LuRhO₃ has a band gap of 2.2 eV.

For ThRh₃, the band gap is zero.

Consider Rh₂O₃ (I), which has a band gap of 1.4 eV.

Rh₅Y has a band gap of 0 eV. It is a metal.

RhBi₂ has no band gap: it is a metal.

La₃Rh₄Sn₁₃ has no band gap: it is a metal.